Laboratory data

[measured] Mo (polycrystal, unannealed wire, mean coefficient up to this temperature, 2273 K): linear thermal expansion coefficient = 7.2 10⁻⁶/K
[measured] Al (mean over range, 273 to 473 K): linear thermal expansion coefficient = 24.5 10⁻⁶/K
[measured] SiO2 (amorphous, type III silica glass, 273 to 1233 K): linear thermal expansion coefficient = 0.489 10⁻⁶/K
[measured] Fe (commercial purity, ingot iron, 298 K): linear thermal expansion coefficient = 11.7 10⁻⁶/K
[measured] LaSn3 (200 K): linear thermal expansion coefficient = 16.3 10⁻⁶/K
[measured] Pu (P21/m, α, 298 K): linear thermal expansion coefficient = 49.6 10⁻⁶/K
[measured] CaCO3 (along a): linear thermal expansion coefficient = -3.68 10⁻⁶/K
[measured] BeO (ceramic, commercial dense beryllia ceramic, 298 to 573 K): linear thermal expansion coefficient = 6 10⁻⁶/K
[measured] LaCrO3 (ceramic, 1273 K): linear thermal expansion coefficient = 9.5 10⁻⁶/K
[measured] ZnS (300 K): linear thermal expansion coefficient = 6.14 10⁻⁶/K
[measured] Ca (fcc, 293 to 373 K): linear thermal expansion coefficient = 23 10⁻⁶/K
[measured] Mg(PO3)2 (amorphous): linear thermal expansion coefficient = 8.3 10⁻⁶/K